[lab-measured] PrCo2B2: Curie-Weiss temperature = 25 K